Measured properties

formula	unit cell (measured)
Dy2O2Bi (I4/mmm, powder, ThCr2Si2 type, excess O incorporated, nominal Dy2O2Bi1.2 + 0.5 CaO)	a = 3.881 Å, c = 13.303 Å
Al2Fe3(SiO4)3 (Ia-3d, almandite (garnet, S1_4))	a = 11.51 Å
NaCa4Si8O20F(H2O)8 (natroapophyllite)	a = 8.875 Å, b = 8.881 Å, c = 15.79 Å
HoB22C2N (trigonal)	a = 5.614 Å, c = 44.625 Å